Reported measurements

LiTaO3 (along 47° from Y, rotated about X) was studied experimentally, and its static permittivity equals 42.7.
Ca2Al2Si3O10(OH)2 (prehnite) was studied experimentally, and its static permittivity equals 6.5.
PbCO3 (cerussite, at 75 cm wavelength, along a) was studied experimentally, and its static permittivity equals 25.4.
LiNbO3 (unclamped, congruent, doped 2.5 mol% ZrO2, in the basal plane, 298 K) was studied experimentally, and its static permittivity equals 80.
As measured, SiC (6H) is found to have a static permittivity of 9.66.
As measured, LaAlO3 (approximate) is found to have a static permittivity of 25.
LiTaO3 (high frequency, clamped, along c) was studied experimentally, and its static permittivity equals 43.
Ba(Zn0.3Nb0.6Ga0.05Ta0.05)O3 (ceramic, at 2.9 GHz) was studied experimentally, and its static permittivity equals 37.
RbBr (Fm-3m, NaCl structure, 300 K) was studied experimentally, and its static permittivity equals 4.87.
K0.44Na0.52Li0.04Nb0.84Ta0.1Sb0.06O3 (ceramic, textured, at 1 kHz) was studied experimentally, and its static permittivity equals 1570.
(K0.38Na0.52Li0.04)(Nb0.86Ta0.10Sb0.04)O2.97 (ceramic, perovskite, at 1 MHz) was studied experimentally, and its static permittivity equals 1060.
As measured, TiO2 (P42/mnm, film, rutile, 20 nm ALD film, Pt top and RuO2 bottom electrode, O2 annealed, 298 K) is found to have a static permittivity of 144.
As measured, SiO (amorphous, film, at 1 to 1000 kHz, film described as porous) is found to have a static permittivity of 6.
As measured, NH4H2PO4 (tetragonal -42m, along c, 298 K) is found to have a static permittivity of 15.4.
As measured, SiC (microwave frequency) is found to have a static permittivity of 10.4.
Si (diamond cubic) was studied experimentally, and its static permittivity equals 11.7.
BaCo0.3Y0.05Nb0.65O3 (ceramic, microwave) was studied experimentally, and its static permittivity equals 37.
As measured, La0.6667TiO3 (ceramic, perovskite, at 1 MHz, approximate value) is found to have a static permittivity of 130.
SrBi2Ta2O9 (ceramic, densified ceramic, sintered with excess Bi2O3, 298 K) was studied experimentally, and its static permittivity equals 135.
As measured, LiNbO3 (R3c, unclamped, congruent composition, along a) is found to have a static permittivity of 84.
As measured, AlN (ceramic, at 2.45 GHz, 373 K) is found to have a static permittivity of 9.
As measured, C (diamond) is found to have a static permittivity of 5.84.
NH4H2PO4 (constant stress (unclamped), along c) was studied experimentally, and its static permittivity equals 15.
As measured, Ba0.5Sr0.5ZrO3 (ceramic, at 1.6 kHz, 293 K) is found to have a static permittivity of 36.8.